Reported measurements

composition, source, thermal conductivity [W/(m K)]
"Sb2Te3 (film, 130 nm thick, magnetron sputtered)", experimental, 1
Pb (polycrystal), experimental, 37.2
"Mg2Al4Si5O18 (ceramic, cordierite, sample density 2.3 g/cm3, 293 K)", experimental, 3.22
"HgTe (p-type, 1e18-1e19 cm-3 acceptors, 300 K)", experimental, 2.6
"TlCo4Sb11Sn (Im-3, filled skutterudite, lattice part, 298 K)", experimental, 1.9
"Al2O3 (ceramic, 99.6% alumina)", experimental, 38
Al (700 K), experimental, 239
MgO, experimental, 56.975
"Ti1.008S2 (lattice part, out-of-plane, along c, 660 K)", experimental, 1.8
"Mg2Al4Si5O18 (ceramic, cordierite, 298 K)", experimental, 2
"Dy2Zr2O7 (Fm-3m, ceramic, fluorite, corrected for 2-5% porosity, 873 K)", experimental, 1.4
"Yb0.05Y0.95AlO3 (along b, 100 K)", experimental, 25
"C (film, graphene, suspended, 4 layers, approximate value, in the basal plane, 298 K)", experimental, 1300
"U3Si2 (average over the temperature range, 473 to 1273 K)", experimental, 15
Nb2S3, experimental, 7.91
"Mg (hcp, 293 K)", experimental, 155
"Ag (moderate temperatures, up to 400 F)", experimental, 415.4
"Mg (99.8% pure, 298 K)", experimental, 154
Zn (473 K), experimental, 105.83
KCl (300 K), experimental, 6.7
"ZrH1.66 (face-centred cubic, 663 K)", experimental, 18.5
Au, experimental, 296.4
"KGd(WO4)2 (C2/c, undoped, along m)", experimental, 3
"TlInTe2 (lattice part, 303 K)", experimental, 0.46
Mg0.98Fe0.02SiO3 (enstatite (orthopyroxene)), experimental, 4.393
"Cu (electrolytic, pure, 1073 K)", experimental, 367.51
"UO2 (Fm-3m, CaF2 type, 1300 K)", experimental, 3
"U0.8Pu0.2O2 (95% dense, O/M = 2.00, 773 K)", experimental, 4
"Si3N4 (ceramic, β, self-reinforced, elongated grains, 298 K)", experimental, 80
"Gd3Sc2Ga3O12 (Ia-3d, garnet, Cr and Nd co-doped laser crystal)", experimental, 6
Pt0.826Rh0.174, experimental, 37.66
SiC (mirror material of density 3.05 g/cm3), experimental, 185